Measured properties

By experiment, one obtains for TlErSe2 (monoclinic) a unit cell of a = 7.22 Å, b = 16.28 Å, c = 4.21 Å. Measurements on CsIn(SO4)2(H2O)12 (Pa-3, β-alum) yield a unit cell of a = 12.54 Å.